Laboratory data

## Ir0.750Os0.127Pt0.123 (polycrystal, composition converted from wt%, 2083 K)
Lab-measured results
linear thermal expansion coefficient: 8.8 10⁻⁶/K

## Al (fcc)
Lab-measured results
linear thermal expansion coefficient: 26 10⁻⁶/K

## Si3N4 (approximate value)
Lab-measured results
linear thermal expansion coefficient: 3 10⁻⁶/K

## SiO2 (α-quartz, along c)
Lab-measured results
linear thermal expansion coefficient: 7.1 10⁻⁶/K

## KGd(WO4)2 (Yb-doped, along b)
Lab-measured results
linear thermal expansion coefficient: 2.8 10⁻⁶/K

## AlN (ceramic, hot-pressed, 298 to 473 K)
Lab-measured results
linear thermal expansion coefficient: 4 10⁻⁶/K

## Se (amorphous, glass, below glass transition (303 K))
Lab-measured results
linear thermal expansion coefficient: 40 10⁻⁶/K

## TeO2 (tetragonal, along a)
Lab-measured results
linear thermal expansion coefficient: 15 10⁻⁶/K